Experimental results

- Fe2(MoO4)3(H2O)8 (ferrimolybdite): density (experimental) 3 g/cm³